Laboratory data

compound	activation energy of diffusion (experimental) [kJ/mol]
Ni (Fm-3m, fcc, for D)	38
CoCrFeMnNi (for Cr)	293
Zr (Im-3m, polycrystal, β, for Fe, 1173 to 1673 K)	113
Mo0.324W0.676 (chemical interdiffusion, composition converted from wt%, for W, 2273 to 2773 K)	430
Zn (P63/mmc, hcp, for Zn, along c)	92
CoFe (polycrystal, γ, for Co, 1285 to 1437 K)	291
Fe2SiO4 (fayalite, for Mg, along c, 1398 to 1473 K)	246
Fe0.903Cr0.097 (for Fe, 1050 to 1098 K)	219
Nb31Co69 (Fd-3m, C15 Laves, for Co)	295
Fe0.233V0.767 (polycrystal, 75 wt% V, for V, 1233 to 1466 K)	403
Fe (α, interdiffusion, 0.6-4.6 at.% As, for As, 1223 to 1653 K)	220
Al0.9777Si0.001Zn0.0213 (polycrystal, for Zn, 673 to 837 K)	118